Laboratory data

[experimental] C (diamond, nitrogen-doped Si:W alloy contact, oxygen-plasma-treated surface, boron-doped): Schottky barrier for holes = 1.9 eV
[experimental] InAs (p-type, with Au, 77 K): Schottky barrier for holes = 0.47 eV